Laboratory data

compound & method & density [g/cm³] \\
\hline
Al (293 K) & experiment & 2.689 \\
AsSe0.8 (amorphous, vitreous) & experiment & 4.55 \\
Ag2F & experiment & 8.64 \\
PbSO4 (Pnma, anglesite) & experiment & 6.29 \\